{"formula": "Fe2O3 (R-3c, hematite, given as specific gravity)", "source": "lab-measured", "density [g/cm³]": 5.26}
{"formula": "Pb6Sb14S27 (zinkenite, X-ray density from cell)", "source": "lab-measured", "density [g/cm³]": 5.35}
{"formula": "Cu2(OH)3Cl (R-3m, paratacamite, calculated from X-ray cell)", "source": "lab-measured", "density [g/cm³]": 3.75}
{"formula": "HfI4", "source": "lab-measured", "density [g/cm³]": 5.6}
{"formula": "Zr (commercial grade containing Hf, hot-rolled)", "source": "lab-measured", "density [g/cm³]": 6.586}
{"formula": "Po (β, rhombohedral, 298 K)", "source": "lab-measured", "density [g/cm³]": 9.352}
{"formula": "DyCl3 (C2/m, monoclinic)", "source": "lab-measured", "density [g/cm³]": 3.6}
{"formula": "B (polycrystal, tetragonal, 192-atom cell, 296 K)", "source": "lab-measured", "density [g/cm³]": 2.364}
{"formula": "Na", "source": "lab-measured", "density [g/cm³]": 0.965}
{"formula": "K2S2O3(H2O)0.333", "source": "lab-measured", "density [g/cm³]": 2.23}
{"formula": "Rb (80 K)", "source": "lab-measured", "density [g/cm³]": 1.607}
{"formula": "FeSb2 (Pnnm, loellingite, 298 K)", "source": "lab-measured", "density [g/cm³]": 8.154}
{"formula": "KNa22(SO4)9(CO3)2Cl (P63/m, hanksite, calculated from X-ray cell)", "source": "lab-measured", "density [g/cm³]": 2.585}
{"formula": "H2O (P63/mmc, ice Ih, 263.15 K)", "source": "lab-measured", "density [g/cm³]": 0.9187}
{"formula": "Cu2CoGeSe4 (orthorhombic)", "source": "lab-measured", "density [g/cm³]": 5.57}
{"formula": "HoLiF4 (I41/a, scheelite)", "source": "lab-measured", "density [g/cm³]": 5.72}